Measured properties

| compound | unit cell, lab-measured |
|---|---|
| Ru2Si3 (orthorhombic Ru2Ge3 type) | b = 8.952 Å |
| Ca(OH)2 (P-3m1, CdI2 type (C6)) | a = 3.59 Å, c = 4.93 Å |
| CuTmS2 (orthorhombic CuErS2 type) | a = 6.24 Å, b = 13.53 Å, c = 3.89 Å |
| Yb (293 K) | a = 5.49 Å |
| Al3Zr (Pm-3m, L1_2, precipitate in Al-Li alloys) | a = 4.05 Å |
| Al2O3 (κ) | a = 4.844 Å, b = 8.33 Å, c = 8.955 Å |
| Ba2La4Ti5O18 (R-3, 18R) | a = 5.581 Å, c = 41.056 Å |
| Na3P3O9(H2O)6 (triclinic) | a = 7.826 Å, b = 9.53 Å, c = 10.828 Å |
| YBa2Cu3O6.41 (orthorhombic) | a = 3.847 Å, b = 3.865 Å, c = 11.763 Å |
| KOH (cubic) | a = 5.792 Å |
| K (bcc) | a = 5.23 Å |
| Pa (β, fcc, high-temperature phase, stable above 1500 C) | a = 5.019 Å |
| MoSe2 | a = 3.3 Å |
| Mn3Ge (P63/mmc, D0_19, composition Mn3.4Ge) | a = 5.347 Å |
| CsSnI3 (Pm-3m, cubic perovskite, 446 K) | a = 6.219 Å |
| LiEu(SO4)2 (powder, β, tetragonal indexing; single crystals later found orthorhombic) | a = 7.652 Å, c = 5.567 Å |
| ScNiB4 (298 K) | b = 11.208 Å |
| TiPd (B19) | a = 4.59 Å, b = 2.8 Å, c = 4.84 Å |
| BaRuO3 (ceramic, 9R) | a = 5.75 Å, c = 21.6 Å |
| NaMn2(Si3BO9)(OH)2(H2O)2 (nolzeite, along b) | b = 7.632 Å |
| NiCr2Se4 (monoclinic) | a = 6.22 Å, b = 3.59 Å, c = 11.53 Å |
| Sr6Ti7Nb9O42 (hexagonal) | a = 8.999 Å, c = 11.512 Å |
| Ca10(PO4)6Se (P-3, apatite) | a = 9.501 Å |
| Bi (rhombohedral, hexagonal axes, 300 K) | a = 4.54 Å, c = 11.86 Å |
| Co3(PO4)2 (γ-Zn3(PO4)2 type) | a = 7.552 Å, b = 8.361 Å, c = 5.063 Å |
| LiMg0.5Mn1.5O4 (spinel) | a = 8.18 Å |
| TmI2 | a = 4.52 Å, c = 6.967 Å |
| PdSi (B31) | a = 5.617 Å, b = 3.386 Å, c = 6.149 Å |
| NiSbS (P213, ullmannite) | a = 5.94 Å |
| Cr4(P4O12)3 (I-43d, cubic, Al4(P4O12)3 type) | a = 13.912 Å |
| FeSn (P6/mmm, CoSn type (B35)) | a = 5.3 Å, c = 4.449 Å |
| Ta0.675Mo0.325 (polycrystal, arc melted) | a = 3.237 Å |